Experimental results

composition	resistivity (experimental) [μΩ cm]
W0.97Re0.03 (3 wt% Re, undoped, 1773 K)	53.6
YBa2Cu3O6.9 (optimally doped, in CuO2 plane, in the basal plane, 298 K)	240
CeS (cubic)	170
Al (polycrystal, conductivity, overhead-line conductor grade, 293 K)	2.826
Pb (273 K)	19.342
Ce (273 K)	80
Ga (principal value rho33, along Z3, 298 K)	7.87
Cd (printed as conductivity, 273 K)	6.8